Measured properties

- K11Li(MnO4)4 (I-42m): unit cell (measured) a = 7.872 Å, c = 17.509 Å
- Cu2Ba6NiSn4S16 (cubic): unit cell (measured) a = 14.511 Å
- AgI (P63mc, wurtzite): unit cell (measured) a = 4.589 Å, c = 7.509 Å
- NaZn(OH)MoO4: unit cell (measured) a = 7.85 Å, b = 9.292 Å, c = 6.148 Å
- MoB (tetragonal): unit cell (measured) a = 3.11 Å, c = 16.95 Å
- Ca4Sm6(SiO4)6(OH)2 (P63/m, apatite): unit cell (measured) a = 9.5 Å, c = 6.94 Å
- Mn1.4Co0.6VAl (Fm-3m, polycrystal, L2_1 Heusler, as-cast, partial atomic disorder, 298 K): unit cell (measured) a = 5.853 Å
- FeAs2 (loellingite, 298 K): unit cell (measured) a = 5.301 Å
- La1.6Sr0.2Pr0.2CuO4 (powder, tetragonal): unit cell (measured) c = 13.213 Å
- Ge38P8I2Br6 (P-43n, clathrate-I): unit cell (measured) a = 10.43 Å
- Cd4SiSe6 (α, monoclinic): unit cell (measured) c = 12.811 Å
- Pr8CoGa3 (P63mc, Pr8CoGa3 type): unit cell (measured) a = 10.489 Å, c = 6.91 Å